Measurements on Nb yield a work function of 4.4 eV.
Measurements on Hf yield a work function of 3.9 eV.
By experiment, one obtains for TiB2 (thermionic constant term) a work function of 3.9 eV.
Measurements on ThB6 (apparent (Richardson) work function) yield a work function of 2.9 eV.
By experiment, one obtains for CeO2 (thermionic) a work function of 3.2 eV.
By experiment, one obtains for PuC (Richardson constant 404 A/cm2K2) a work function of 3.4 eV.
Measurements on Si yield a work function of 5 eV.
By experiment, one obtains for Au a work function of 5.3 eV.
Measurements on Pb yield a work function of 3.8 eV.
Measurements on ZrC (melted sample, Richardson constant A = 140 A/cm2/K2) yield a work function of 4 eV.
By experiment, one obtains for B a work function of 4.5 eV.
By experiment, one obtains for W ((110) face) a work function of 5.4 eV.
Measurements on Si (effective value for field emission) yield a work function of 4.5 eV.
Measurements on Ca (Fm-3m, fcc) yield a work function of 2.8 eV.
By experiment, one obtains for Mo a work function of 4.4 eV.
Measurements on CrSi2 yield a work function of 3.9 eV.
Measurements on Pt (Fm-3m, (111) face, fcc) yield a work function of 6.1 eV.
By experiment, one obtains for Au (average of reported values) a work function of 4.9 eV.
By experiment, one obtains for Pt a work function of 5.7 eV.
By experiment, one obtains for Co (measured in UHV) a work function of 5 eV.
Measurements on W ((100) face, bcc, mean of 8 values) yield a work function of 4.8 eV.
Measurements on Ti (P63/mmc, hcp, 298.15 K) yield a work function of 4.2 eV.
By experiment, one obtains for Ni5La (thermionic, at maximum emission current, 1200 to 1450 K) a work function of 3.5 eV.
Measurements on Rb (mean of literature values) yield a work function of 2.1 eV.